Measured properties

compound, source, density [g/cm³]
Tl2LaCl5 (Ce-doped), experimental, 5.16
"Li2Cs4Ge2S5(S2)Cl2 (orthorhombic, calculated from the unit cell)", experimental, 3.23
"Ag8SiSe6 (directly measured, below X-ray density, 298 K)", experimental, 6.95
Na2CO3(H2O)10 (natron), experimental, 1.48
"Hg2Cl2 (calomel, X-ray density from cell)", experimental, 7.162
"Rb4GeP4Se12 (orthorhombic, calculated from X-ray cell)", experimental, 3.893
"NaLaP2O7 (Pnma, calculated from X-ray cell)", experimental, 3.81
Nd2O2S, experimental, 6.22